Measured properties

When Al2O3 (polycrystal, sintered at 450 C in H2, with Cu) is measured, the work of adhesion is 0.815 J/m².
When MgO ((110) face, liquid metal, from contact angle, with Pb, 873 K) is measured, the work of adhesion is 0.014 J/m².
When ZrB2 (liquid metal, with Fe) is measured, the work of adhesion is 1.41 J/m².
Researchers measured Al2O3 (solid metal, in Ar, with Ni, 1673 K) and found that its work of adhesion is 0.518 J/m².
When Cr2O3 (liquid metal, in Ar, with Fe) is measured, the work of adhesion is 2.52 J/m².
When C (graphite, liquid alloy, with Cu0.937Ti0.063, 1423 K) is measured, the work of adhesion is 2.45 J/m².
When MgO (liquid metal with 2 at% Ti, TiO interlayer forms, with Cu0.98Ti0.02, 1423 K) is measured, the work of adhesion is 1.894 J/m².
Researchers measured Al2O3 (solid metal, in air, with Au, 1273 K) and found that its work of adhesion is 0.53 J/m².
Researchers measured TiB2 (liquid metal, argon, with Co) and found that its work of adhesion is 2.59 J/m².
Researchers measured Y2O3 (liquid metal, oxygen partial pressure 1e-7 Pa, oxide Y2O(3-x), with U, 1673 K) and found that its work of adhesion is 1.16 J/m².
When BN (F-43m, polycrystal, cubic, liquid metal, high pressure high temperature contact, from solidified droplets, with Au) is measured, the work of adhesion is 0.189 J/m².
Researchers measured C (Fd-3m, diamond, liquid metal, with In, 773 K) and found that its work of adhesion is 0.06 J/m².
When Al2O3 (sapphire, solid gold, diffusion bonded, approximate, with Au, 1273 K) is measured, the work of adhesion is 0.6 J/m².
When C (Fd-3m, diamond, liquid metal, with In, 1273 K) is measured, the work of adhesion is 0.1 J/m².
When Al2O3 (R-3c, (0001) face, α, liquid metal, in vacuum, with Al) is measured, the work of adhesion is 0.89 J/m².
Researchers measured CrB2 (liquid metal, in argon, with Ni) and found that its work of adhesion is 3.31 J/m².
When BN (hexagonal, liquid metal, with Cu, 1373 K) is measured, the work of adhesion is 0.225 J/m².
When Al2O3 (polycrystal, solid metal, sintered at 1000 C in H2, with Fe) is measured, the work of adhesion is 0.81 J/m².
When TiB2 (liquid metal, argon, with Ni) is measured, the work of adhesion is 2.22 J/m².
Researchers measured TiC (ceramic, liquid metal, reactive wetting, after 120 min in argon, with Al0.827Cu0.173, 1273 K) and found that its work of adhesion is 1.307 J/m².
Researchers measured Al2O3 (liquid metal, with Al) and found that its work of adhesion is 0.95 J/m².
When SiC (ceramic, liquid metal with 43.0 at% Si, hot-pressed SiC with B4C, with Fe, 1873 K) is measured, the work of adhesion is 2.333 J/m².
When B4C (liquid metal, with Co, 1773 K) is measured, the work of adhesion is 3.15 J/m².
When TiO1.14 (liquid metal, with Cu, 1423 K) is measured, the work of adhesion is 1.48 J/m².